Measured properties

- Bi2Te3 (optical absorption edge, 77 to 300 K): temperature slope of the gap (experimental) -0.095 meV/K
- AgGaGeS2Se2 (100 to 300 K): temperature slope of the gap (experimental) -0.65 meV/K